{"formula": "Nb0.1Mo0.9", "source": "measured", "superconducting temperature [K]": 0.3}
{"formula": "Tl2Ba2CuO6 (polycrystal, 2201, excess oxygen, strongly affects value)", "source": "measured", "superconducting temperature [K]": 16}
{"formula": "NbC", "source": "measured", "superconducting temperature [K]": 10.3}
{"formula": "Mo0.75Re0.25 (Mo-base solid solution)", "source": "measured", "superconducting temperature [K]": 9.8}
{"formula": "HgBa2CaCu2O6 (Hg-1212, oxygen content 6+delta, annealed 10 h at 200 C in oxygen)", "source": "measured", "superconducting temperature [K]": 125}
{"formula": "Bi1.6Pb0.4Sr2Ca2Cu3O10 (2223, oxygen content unspecified (Oy))", "source": "measured", "superconducting temperature [K]": 110}
{"formula": "Ta10Mo5W30Re35Ru20 (P42/mnm, σ)", "source": "measured", "superconducting temperature [K]": 4.87}
{"formula": "TlBa2CaCu2O7 (1212, as prepared under oxygen pressure, oxygen nonstoichiometric)", "source": "measured", "superconducting temperature [K]": 50}
{"formula": "ErBa2Cu3O7 (oxygen content 7-δ)", "source": "measured", "superconducting temperature [K]": 88}
{"formula": "Bi2Pb0.3Sr2Ca2Cu2.6Co0.4O10.2863 (ceramic, Bi-2223, nominal composition, sample also contains Bi-2212)", "source": "measured", "superconducting temperature [K]": 114}
{"formula": "LaO0.89F0.11FeAs (ZrCuSiAs type, optimum doping)", "source": "measured", "superconducting temperature [K]": 26}
{"formula": "Tl2Ba2CaCu2O8 (zero-resistance temperature, oxygen content nominal)", "source": "measured", "superconducting temperature [K]": 110}